Values from experiment

[experimental] CaAl2Si3O10(H2O)3 (at 589 nm, scolecite): birefringence = 0.01
[experimental] Al2Si2O5(OH)4 (halloysite): birefringence = 0.002
[experimental] CaTiSiO5 (at 589 nm, titanite): birefringence = 0.121
[experimental] SrCO3 (at 589 nm, strontianite): birefringence = 0.148
[experimental] NaCa2Al5Si5O20(H2O)6 (at 589 nm, thomsonite): birefringence = 0.011
[experimental] (NH4)2Co(SO4)2(H2O)6 (at 589 nm, monoclinic Tutton's salt): birefringence = 0.013
[experimental] KNbO3: birefringence = 0.1478
[experimental] CaCO3 (R-3c, calcite, violet light): birefringence = 0.185
[experimental] LiTaO3 (R3c, stoichiometric composition, optically negative): birefringence = 0.002
[experimental] CaSiO3 (at 589 nm, wollastonite, gamma minus alpha): birefringence = 0.016
[experimental] Zn2Fe(PO4)2(H2O)4 (at 589 nm, phosphophyllite): birefringence = 0.027
[experimental] NaNO3 (at 589 nm, soda-niter): birefringence = 0.251